Reported measurements

CdPSe3 (R3, FePSe3 type) by measurement -> unit cell a = 6.49 Å, c = 19.97 Å
K2Mg(NH2BH3)4 (I41/a) by measurement -> unit cell a = 9.597 Å, c = 13.581 Å
CuFe5O8 (Fd-3m, spinel) by measurement -> unit cell a = 8.39 Å
VC (Fm-3m, NaCl type) by measurement -> unit cell a = 4.178 Å
Li1.3Al0.3Ti1.7(PO4)3 (R-3c, powder, NASICON-type) by measurement -> unit cell a = 8.509 Å, c = 20.864 Å
Fe2.7Mn0.3C (cementite) by measurement -> unit cell a = 5.06 Å, b = 6.746 Å, c = 4.507 Å
Li5Ga5Zn8Ge9O36 (spinel-like, cubic primitive) by measurement -> unit cell a = 8.24 Å
GeSe (GeSe type, 298 K) by measurement -> unit cell a = 4.38 Å, b = 3.82 Å, c = 10.79 Å
CoO (NaCl type) by measurement -> unit cell a = 4.26 Å
KH2PO4 by measurement -> unit cell a = 7.439 Å
Ga2S3 (P63mc, β, wurtzite type, disordered) by measurement -> unit cell c = 6.016 Å
Ag (Fm-3m, powder, fcc) by measurement -> unit cell a = 4.087 Å